Experimental results

Experiments find that Ti (P63/mmc, α, 273 to 373 K) has a linear thermal expansion coefficient of 8.41 10⁻⁶/K.
Experiment gives Ti0.389Zr0.611 (well-annealed alloy, provisional value, 800 K) a linear thermal expansion coefficient of 7.7 10⁻⁶/K.